NH4H2PO4 (45° Z-cut) by measurement -> static permittivity 13.8
AlN (P63mc, wurtzite, approximate) by measurement -> static permittivity 10.2
Sr2La4Ti5O18 (ceramic, microwave frequency) by measurement -> static permittivity 48
Ca(In0.5Nb0.5)O3 (ceramic, microwave frequency) by measurement -> static permittivity 30
PbZr0.5Ti0.5O3 (film, 350 nm thick sol-gel film, Pt/PZT/Pt capacitor) by measurement -> static permittivity 577
KNbO3 (orthorhombic, single-domain, at 100 kHz, along c, 298 K) by measurement -> static permittivity 40
LiTaO3 (along a) by measurement -> static permittivity 51.7
NaNO2 (orthorhombic, eps22, unclamped, along axis 2) by measurement -> static permittivity 5.5
Ba0.9Bi0.05Na0.05TiO3 (ceramic, at 1 kHz, 298 K) by measurement -> static permittivity 1468
MnWO4 (epsilon11 component, at 5-500 kHz, 298 K) by measurement -> static permittivity 19.3
CaSO4(H2O)2 (gypsum, perpendicular to cleavage plane, 298 K) by measurement -> static permittivity 6.3
C (Fd-3m, diamond, natural diamond) by measurement -> static permittivity 5.68